Take the forbidden gap of Os₂Si₃ to be 2.3 eV.

OsV₃ has no forbidden gap: it is a metal.

OsS₂ is a semiconductor with a forbidden gap of around 2.0 eV.

OsZrP has a forbidden gap of 0 eV. It is a metal.